Researchers measured SnTe (rock salt, 4 K) and found that its zone-centre LO phonon is 17.2 meV.

Researchers measured GaN (film, from phonon replica spacing, 4.2 K) and found that its zone-centre LO phonon is 92 meV.

When GaN (wurtzite, approximate, low temperature) is measured, the zone-centre LO phonon is 92 meV.

When CdSe (mode labelled Gamma15) is measured, the zone-centre LO phonon is 25.7 meV.

When Ga0.79Al0.21As (AlAs-like mode, 300 K) is measured, the zone-centre LO phonon is 44.89 meV.

Researchers measured TlBr (Pm-3m, CsCl structure, 4.2 K) and found that its zone-centre LO phonon is 14.5 meV.

Researchers measured AlP (F-43m, zincblende) and found that its zone-centre LO phonon is 62.1 meV.

Researchers measured ZnS (F-43m, zincblende, 300 K) and found that its zone-centre LO phonon is 43.2 meV.